Measured properties

MgF2 (neither constant stress nor constant strain, along c) by measurement -> static permittivity 4.87
InSb (cubic -43m, unclamped (constant stress)) by measurement -> static permittivity 17.7
RbTiOPO4 (along a) by measurement -> static permittivity 11
Al2O3 (sapphire, at 10 GHz, along c) by measurement -> static permittivity 11.6
Ba4LaTiTa3O15 (ceramic, at microwave frequencies) by measurement -> static permittivity 42.3
BaCo0.3Y0.05Nb0.65O3 (ceramic, microwave) by measurement -> static permittivity 37
Al(OH)3 (gibbsite, natural mineral) by measurement -> static permittivity 8.37
CuFe2O4 (polycrystal, real part at 4.55 GHz) by measurement -> static permittivity 9.24